formula & method & magnetic order \\
\hline
BaMnO3 (R-3m, rhombohedral) & experiment & antiferromagnetic \\
UCu3.1Ga1.9 (P6/mmm, CaCu5 type) & experiment & antiferromagnetic \\
Ba2ScO3CoAs (P4/nmm, polycrystal, Sr2GaO3CuS type) & experiment & ferromagnetic \\
MnAlGe (P4/nmm, Cu2Sb type) & experiment & ferromagnetic \\
Co2MnSn & experiment & ferromagnetic \\
Fe2VAl (slowly cooled sample; only about 4% of ions magnetic, attributed to disorder) & experiment & ferromagnetic \\
NdNiO3 (perovskite, E-type) & experiment & antiferromagnetic \\
Fe1.2Ti0.8O3 (ilmenite) & experiment & ferrimagnetic \\
Pb3Fe2WO9 (perovskite, partially ordered B cations) & experiment & antiferromagnetic \\
Ag5Cr3F14 & experiment & ferrimagnetic \\
LaFe11.375Al1.625 (Fm-3c, NaZn13 type, antiferromagnetic between 140 and 181 K) & experiment & ferromagnetic \\
Co87.4P12.6 (amorphous) & experiment & ferromagnetic \\
K2ReBr6 & experiment & antiferromagnetic \\
MnCo0.99Zr0.01Ge (P63/mmc, hexagonal Ni2In-type, noncollinear) & experiment & ferromagnetic \\
BaLa2Fe2O7 & experiment & antiferromagnetic \\
ScMnO3 (P63cm, hexagonal, Mn spins) & experiment & antiferromagnetic \\